Experimental results

In the laboratory, AgBiS2 (P-3m1, hexagonal, low-temperature AgBiSe2 type, 298 K) shows a unit cell of a = 4.07 Å, c = 19.06 Å. According to lab measurements, Ho2Ba4Cu7O15 (247, O15-delta) has a unit cell of a = 3.857 Å, b = 3.879 Å, c = 50.4 Å.